Laboratory data

When SiO2 (film, oxide film grown on SiC) is measured, the Knoop hardness is 8 GPa.
When AlN (ceramic) is measured, the Knoop hardness is 11.8 GPa.
Researchers measured SiC (ceramic, 2.2 wt% Al4C3 additive, hot pressed 2100 C, mixed polytypes) and found that its Knoop hardness is 20.5 GPa.
When BN (F-43m, cubic, zincblende) is measured, the Knoop hardness is 47 GPa.
Researchers measured SiO2 (α) and found that its Knoop hardness is 8.2 GPa.
Researchers measured LaB6 ((110) face, load 5 N, melt-grown, 298 K) and found that its Knoop hardness is 15.2 GPa.
Researchers measured Al2O3 (R-3c, α, HK0.1) and found that its Knoop hardness is 20 GPa.
Researchers measured B4C (load 0.1 kgf) and found that its Knoop hardness is 28 GPa.